[experimental] Sb2S3 (violet): formation enthalpy = -33.9 kcal/mol
[experimental] Cu2S (291 K): formation enthalpy = -18.97 kcal/mol
[experimental] CoSn (298 K): formation enthalpy = -7 kcal/mol
[experimental] HPO3 (291 K): formation enthalpy = -224.8 kcal/mol
[experimental] Nd(NO3)3(H2O)3 (298 K): formation enthalpy = -515 kcal/mol
[experimental] Tl2O (298 K): formation enthalpy = -44 kcal/mol
[experimental] LaCl3 (298 K): formation enthalpy = -263.6 kcal/mol
[experimental] LaCl3 (α, 298 K): formation enthalpy = -263.6 kcal/mol
[experimental] SrF2 (298 K): formation enthalpy = -289 kcal/mol
[experimental] TaB2 (P6/mmm, AlB2 type, 298 K): formation enthalpy = -52 kcal/mol
[experimental] PrSn3 (Pm-3m, AuCu3 type, 298 K): formation enthalpy = -55.94 kcal/mol
[experimental] FeS2 (298 K): formation enthalpy = -41 kcal/mol